Ba(UO2)2(PO4)2(H2O)10 (P4/nnc, uranocircite II) by measurement -> unit cell a = 7.01 Å, c = 20.46 Å
Sb2O3 (senarmontite, 299 K) by measurement -> unit cell a = 11.15 Å
NaFeSO4F(H2O)2 (monoclinic) by measurement -> unit cell a = 5.76 Å, b = 7.38 Å, c = 7.25 Å
Ir (Fm-3m, fcc) by measurement -> unit cell a = 3.8 Å
NbH0.68 (β, slightly distorted cell treated as cubic) by measurement -> unit cell a = 3.42 Å
YAl3(BO3)4 by measurement -> unit cell c = 7.24 Å
Ag2CdSnSe4 (orthorhombic) by measurement -> unit cell c = 6.98 Å
NiSeO3(H2O)2 (monoclinic, P21/n setting) by measurement -> unit cell a = 6.46 Å, b = 8.75 Å, c = 7.55 Å
Mn0.055Ag0.945 (annealed and air-quenched solid solution, 297 K) by measurement -> unit cell a = 4.09 Å
AcF3 (P-3c1, LaF3 type) by measurement -> unit cell a = 7.41 Å, c = 7.53 Å
LaSF (P4/nmm, powder, PbFCl type) by measurement -> unit cell c = 6.98 Å
Ce3CrS6 (orthorhombic) by measurement -> unit cell a = 13.52 Å, b = 16.8 Å, c = 4.2 Å
Zr0.8Mn2.2 (P63/mmc, C14, baked) by measurement -> unit cell c = 8.21 Å
La4BaCu5O13 (P4/mmm, tetragonal perovskite-like, oxygen content 13+delta) by measurement -> unit cell a = 8.65 Å, c = 3.86 Å
Mo46Co54 (R-3m, μ) by measurement -> unit cell a = 4.76 Å, c = 25.61 Å
Pr0.25Na0.75Fe2As2 (I4/mmm, ThCr2Si2 type) by measurement -> unit cell a = 3.84 Å, c = 12.19 Å
K2SnBr6 (J1_1 (K2PtCl6 type)) by measurement -> unit cell a = 10.5 Å
NaLiZrSi6O15 (zektzerite) by measurement -> unit cell a = 14.33 Å, b = 17.35 Å, c = 10.16 Å
Ba4Sc3O7.5Fe2As2 (I4/mmm, 32522 type) by measurement -> unit cell a = 4.12 Å, c = 37.56 Å
Na0.59WO3 (powder, x inferred from lattice constant) by measurement -> unit cell a = 3.83 Å
ErCs(PO3)4 (type IV) by measurement -> unit cell a = 10.21 Å, b = 8.83 Å, c = 11.14 Å
Ca4Na2La4Si2P4O24(OH)2 (P63/m, apatite) by measurement -> unit cell a = 9.51 Å, c = 7 Å
Dy5Ir4Si10 (P4/mbm, Sc5Co4Si10 type) by measurement -> unit cell a = 12.57 Å, c = 4.23 Å
CsI3 (D0_16) by measurement -> unit cell a = 10.03 Å, b = 11.09 Å, c = 6.85 Å